Values from experiment

According to lab measurements, Ge (for Ga, 1000 to 1200 K) has an activation energy of diffusion of 320 kJ/mol.
According to lab measurements, Au0.35Ni0.65 (polycrystal, for Ni) has an activation energy of diffusion of 165.8 kJ/mol.